Experimental results

| formula | melting point [K], measured |
|---|---|
| CdSe | 1533 |
| Nb2Be17 (hexagonal, melting or decomposition, not distinguished) | 2022 |